Experimental results

In the laboratory, TaSi2 shows a linear thermal expansion coefficient of 10.8 10⁻⁶/K. In the laboratory, Mg2Al4Si5O18 (cordierite, mean coefficient) shows a linear thermal expansion coefficient of 1.1 10⁻⁶/K.